In the laboratory, K2Mn(NH2)4 (X-ray density) shows a density of 1.9 g/cm³.
In the laboratory, Cu0.82Al0.82Sn1.18S4 (cubic) shows a density of 4.1 g/cm³.
In the laboratory, RbCl (Fm-3m, NaCl structure) shows a density of 2.8 g/cm³.
According to lab measurements, CaSO4(H2O)2 (gypsum, natural mineral, given as specific gravity) has a density of 2.3 g/cm³.
In the laboratory, CuSO4(H2O)5 (chalcanthite, from specific gravity) shows a density of 2.3 g/cm³.
In the laboratory, NiS (β) shows a density of 5.6 g/cm³.
In the laboratory, La2(SO4)3(H2O)8 (298 K) shows a density of 2.8 g/cm³.
According to lab measurements, Co has a density of 9 g/cm³.
In the laboratory, Na10TiNb2(PO4)2Si4O17 (vuonnemite) shows a density of 3.1 g/cm³.
In the laboratory, (CaO)3(Al2O3)(CaSO4)(H2O)12 shows a density of 2 g/cm³.
In the laboratory, Au (fcc) shows a density of 19 g/cm³.
In the laboratory, Ca3Mg(SiO4)2 (merwinite) shows a density of 3.3 g/cm³.
According to lab measurements, (NH4)2CrO4 (from specific gravity) has a density of 1.9 g/cm³.
According to lab measurements, MgSO4(H2O)7 (orthorhombic, 298 K) has a density of 1.7 g/cm³.
In the laboratory, CaCO3 (calcite, from specific gravity) shows a density of 2.7 g/cm³.
In the laboratory, Ta (293 K) shows a density of 17 g/cm³.
According to lab measurements, Pa(BH4)4 has a density of 2.6 g/cm³.
According to lab measurements, NaPO3 has a density of 2.6 g/cm³.
According to lab measurements, CaTiSiO5 (sphene) has a density of 3.5 g/cm³.
According to lab measurements, ICl3 (P-1, 233 K) has a density of 3.2 g/cm³.
According to lab measurements, KAlSiO4 (specific gravity) has a density of 2.6 g/cm³.
In the laboratory, Al6Si2O13 (mullite, theoretical density) shows a density of 3.2 g/cm³.
In the laboratory, ZnO (specific gravity of pigment) shows a density of 5.7 g/cm³.
According to lab measurements, H2O (hexagonal ice) has a density of 0.92 g/cm³.
According to lab measurements, Li5Sn2 (R-3m) has a density of 3.6 g/cm³.
According to lab measurements, Ru (298 K) has a density of 12 g/cm³.
According to lab measurements, MgO (ceramic, typical value) has a density of 3.5 g/cm³.
In the laboratory, Ag0.855Cd0.145 shows a density of 10 g/cm³.
According to lab measurements, Tl2O3 (cubic, 298 K) has a density of 10 g/cm³.
According to lab measurements, Ba(Pb0.33Nb0.67)O3 (perovskite-type) has a density of 6.8 g/cm³.
According to lab measurements, BaAl2Si2O8 (celsian, monoclinic) has a density of 3.4 g/cm³.
In the laboratory, C60 (fcc fullerite, polymerized, quenched from 9.5 GPa, 650 K) shows a density of 2.1 g/cm³.